Values from experiment

compound & method & superconducting temperature [K] \\
\hline
La80Al20 (amorphous) & experiment & 3.84 \\
Nb0.92Sn0.08 (solid solution) & experiment & 5.6 \\
YBa2Cu3O7 (orthorhombic, approximate, plateau value for oxygen deficiency 0.0-0.2) & experiment & 90 \\
BaBi3 (half of normal resistance lost) & experiment & 6 \\
NbB2 (P6/mmm, AlB2 type) & experiment & 0.6 \\
LaS (Fm-3m, NaCl type) & experiment & 0.87 \\
VN0.99 & experiment & 7.9 \\
Er0.4Ho0.6Rh4B4 (reentrant superconductor, zero field) & experiment & 6.7 \\
ErNi2B2C & experiment & 10.8 \\
Tl2Ba2CuO6 (approximate) & experiment & 85 \\
V0.75Ti0.25 (polycrystal, as-cast, arc-melted) & experiment & 7.2 \\
NbSnV2 & experiment & 5.5 \\
YBa2Cu4O8 (124, approximate value) & experiment & 80 \\
Ir4Si10Y5 (Sc5Co4Si10 type) & experiment & 3.1 \\
Ti70Nb30 (polycrystal, cold drawn 99.93%, aged 1 h at 400 C) & experiment & 8.97 \\
Bi2Sr2Ca2Cu3O10 (oxygen-deficient, O10-delta) & experiment & 113 \\
Ba2YCu3O7 (film, approximate, a- or b-oriented film on Ba2PrCu3O7 template layer) & experiment & 80 \\
TlBa2CaCu2O7 (maximum, slightly oxygen-deficient after quenching, nominal oxygen content) & experiment & 110 \\
Nb4Ge (Pm-3n, A-15, approximate composition, near-equilibrium melt-grown) & experiment & 6.3 \\
AlSr2Ca4Cu5O13 (Al-1245, high-pressure synthesis, oxygen content nominal) & experiment & 83 \\
Mg0.70Zn0.24Ga0.06 (amorphous) & experiment & 0.13 \\
Nb0.67Zr0.33 & experiment & 11 \\
Tc (bulk, at one atmosphere) & experiment & 8.2 \\
Ni0.1Zr0.9 (P63/mmc, A3) & experiment & 1.5 \\